Experimental results

[measured] Fe2SiO4 (isotropic aggregate average, 700 K): Poisson's ratio = 0.338
[measured] UN (ceramic, sintered, corrected for porosity): Poisson's ratio = 0.25